When PaBr5 (α, monoclinic) is measured, the unit cell is a = 12.64 Å, b = 12.82 Å, c = 9.92 Å.